composition & method & microindentation hardness [GPa] \\
\hline
Ti2Rh & experiment & 9 \\
TiN (ceramic, dense ceramic, 298 K) & experiment & 21 \\
TiB2 & experiment & 33 \\
TiN (film, PVD coating, 1-7 um thick) & experiment & 26 \\
Mo2C & experiment & 16 \\
ZrC (ceramic) & experiment & 29.3 \\
BN (cubic, approximate) & experiment & 40 \\
SiO2 (quartz) & experiment & 12.2 \\